composition	unit cell (experimental)
VOHPO4(H2O)0.5 (powder, orthorhombic)	a = 7.434 Å, b = 9.62 Å, c = 5.699 Å
Cu12As4S13 (I-43m, tennantite)	a = 10.21 Å
Na0.67TaS2 (powder, α (or η), alkali content x approximately 2/3)	a = 3.345 Å, c = 14.54 Å
HgBa2Ca2Cu3O9	a = 3.86 Å, c = 15.7 Å
Y6WO12 (Fm-3m)	a = 5.276 Å
Hf2Na(PO4)3 (R-3c, rhombohedral)	a = 8.76 Å, c = 22.68 Å
SmRh4B4 (P42/nmc, CeCo4B4 type)	a = 5.312 Å, c = 7.43 Å
Tl2Ca2Ba2Cu3O10 (I4/mmm, ceramic, 2223, tetragonal, 298 K)	a = 3.822 Å